The bandgap is 2.0 eV for Tl2Ge2Se5 and 1.58 eV for Re6Se8Cl2.